Task: give the experimental result for Rb (Im-3m, bcc, given as electrical conductivity, 273 K).
Answer: resistivity 11 μΩ cm

Q: What resistivity has been measured for Tl (solid at melting point, 576 K)?
A: 36 μΩ cm.

Task: give the experimental result for Pt (Fm-3m, fcc, 273 K).
Answer: resistivity 9.8 μΩ cm

Task: give the experimental result for NiAl3 (293 K).
Answer: resistivity 20 μΩ cm

Q: What resistivity has been measured for Cu0.683Ni0.317 (70 wt% Cu, 400 K)?
A: 37 μΩ cm.

Task: give the experimental result for Zr (900 K).
Answer: resistivity 123 μΩ cm

Task: give the experimental result for Tc (hcp).
Answer: resistivity 14 μΩ cm

Task: give the experimental result for WC (α, 300 K).
Answer: resistivity 17 μΩ cm

Task: give the experimental result for Bi (rhombohedral, 293 K).
Answer: resistivity 120 μΩ cm

Q: What resistivity has been measured for Eu (polycrystal, 273.2 K)?
A: 89 μΩ cm.

Q: What resistivity has been measured for TiN (ceramic, 293 K)?
A: 30 μΩ cm.

Q: What resistivity has been measured for Bi (293 K)?
A: 117 μΩ cm.

Task: give the experimental result for Na (conductivity, 273 K).
Answer: resistivity 4.3 μΩ cm

Q: What resistivity has been measured for Mg (673 K)?
A: 12 μΩ cm.

Q: What resistivity has been measured for NbC (Fm-3m, B1 (NaCl))?
A: 20 μΩ cm.

Q: What resistivity has been measured for Au0.9112Pd0.0888 (300 K)?
A: 5.4 μΩ cm.

Q: What resistivity has been measured for Cu0.5082Au0.4918 (273 K)?
A: 14 μΩ cm.

Task: give the experimental result for W (298 K).
Answer: resistivity 5.5 μΩ cm

Task: give the experimental result for Zn (600 K).
Answer: resistivity 13 μΩ cm

Task: give the experimental result for V (273 K).
Answer: resistivity 18 μΩ cm

Task: give the experimental result for Mg (conductivity, pure, 273 K).
Answer: resistivity 4.3 μΩ cm

Task: give the experimental result for VN (cubic).
Answer: resistivity 85 μΩ cm

Q: What resistivity has been measured for Tm (polycrystal, residual resistivity subtracted, 150 K)?
A: 38 μΩ cm.

Task: give the experimental result for W (intrinsic, at ice point, 273.15 K).
Answer: resistivity 4.8 μΩ cm

Q: What resistivity has been measured for Pb (473.15 K)?
A: 36 μΩ cm.

Task: give the experimental result for W (printed as conductivity).
Answer: resistivity 5.5 μΩ cm

Q: What resistivity has been measured for Ca (fcc, 298 K)?
A: 3.9 μΩ cm.

Task: give the experimental result for Mo (Im-3m, bcc, 293 K).
Answer: resistivity 5.2 μΩ cm

Task: give the experimental result for Ga (orthorhombic, along c, 293 K).
Answer: resistivity 54 μΩ cm

Task: give the experimental result for ZrN (77 K).
Answer: resistivity 2.5 μΩ cm

Q: What resistivity has been measured for Cu0.903Zn0.097 (polycrystal, 293 K)?
A: 3.8 μΩ cm.

Q: What resistivity has been measured for Pb (298 K)?
A: 21 μΩ cm.